Researchers measured Cu (polycrystal) and found that its shear modulus is 45.13 GPa.
When GeO2 (P42/mnm, rutile, Hill average of single-crystal elastic constants, 293 K) is measured, the shear modulus is 150.9 GPa.
When AgBr (Fm-3m, rocksalt) is measured, the shear modulus is 9 GPa.
Researchers measured Cu (polycrystal, 293 K) and found that its shear modulus is 48 GPa.
Researchers measured Al2O3 (sapphire, from sound speeds about 58 deg to c axis) and found that its shear modulus is 179 GPa.
Researchers measured Ag (Fm-3m, fcc) and found that its shear modulus is 26.5 GPa.
Researchers measured Sm0.75Y0.25S (Fm-3m, polycrystal, NaCl type) and found that its shear modulus is 48.05 GPa.
When Fe0.65Ni0.35 (paramagnetic-state modulus) is measured, the shear modulus is 74 GPa.